{"formula": "Cu (soft (annealed))", "source": "experimental", "heat capacity [J/(mol K)]": 25.3}
{"formula": "C (Fd-3m, diamond, 298 K)", "source": "experimental", "heat capacity [J/(mol K)]": 6.116}
{"formula": "KBr (from polynomial fit to data, 298.15 K)", "source": "experimental", "heat capacity [J/(mol K)]": 52.189}
{"formula": "S (listed as constant-volume value, 298 K)", "source": "experimental", "heat capacity [J/(mol K)]": 22.8}
{"formula": "SmF3", "source": "experimental", "heat capacity [J/(mol K)]": 91.6}
{"formula": "CsI (298 K)", "source": "experimental", "heat capacity [J/(mol K)]": 53}
{"formula": "KCl", "source": "experimental", "heat capacity [J/(mol K)]": 50}
{"formula": "Np (298 K)", "source": "experimental", "heat capacity [J/(mol K)]": 29.46}
{"formula": "NaCl (290 K)", "source": "experimental", "heat capacity [J/(mol K)]": 49.2}
{"formula": "Sn (β, 298 K)", "source": "experimental", "heat capacity [J/(mol K)]": 27}
{"formula": "Na (Im-3m, bcc, 298 K)", "source": "experimental", "heat capacity [J/(mol K)]": 28.2}
{"formula": "Si", "source": "experimental", "heat capacity [J/(mol K)]": 20.09}